Measured properties

In the laboratory, Cs shows a work function of 1.93 eV.
In the laboratory, Al (Fm-3m, (100) face, fcc) shows a work function of 4.41 eV.